formula & method & superconducting temperature [K] \\
\hline
Re0.56Nb0.11Zr0.11Hf0.11Ti0.11 (P63/mmc, hcp, onset of resistive drop) & experiment & 4.5 \\
Nb3Sn & experiment & 17.8 \\
Nd1.2Ba1.8Cu3O7.10 (tetragonal 1-2-3, zero resistance) & experiment & 33 \\
YBa2(Cu0.95Zn0.05)3O7 (orthorhombic) & experiment & 36 \\
AuTh2 & experiment & 3.65 \\
La1.75Sr0.25CuO4 (broad transition, about 8 K wide) & experiment & 11.3 \\
Ta0.335Nb0.335Hf0.11Zr0.11Ti0.11Al0.15 (Im-3m, bcc) & experiment & 6.6 \\
MgB2 (P6/mmm, AlB2 type) & experiment & 39.4 \\